Measured properties

Experiment gives Y2O3 (at 1000 nm) a refractive index of 1.9.